Experimental results

formula	density (experimental) [g/cm³]
Cu1.12Ag0.81Pb0.27Bi5.35S9 (makovickyite, calculated from X-ray cell)	6.6
Na2CrO4(H2O)10 (298 K)	1.5
CoS2 (Pa-3, cattierite, calculated from X-ray cell)	4.8
LaNi0.5Ru0.5O3 (perovskite, X-ray density)	7.2
Cu (polycrystal, annealed)	8.9
FeF2(H2O)4	2.2
CaUO3 (perovskite type)	7.6
CdSm2S4 (I-43d, Th3P4 type, same value calculated and directly measured)	5.6
Ag (fc cubic, 293 K)	10
Ca(H2PO2)2 (C2/c, monoclinic)	2
PbCl2 (orthorhombic, 298 K)	6
UO3 (β, 293 K)	8
K2Mn(CrO4)2(H2O)2 (triclinic)	2.8
ZnFe(SO4)2(OH)(H2O)7 (zincobotryogen)	2.3
Na (273 K)	0.97
Cr2B (orthorhombic, calculated from lattice constants)	6.5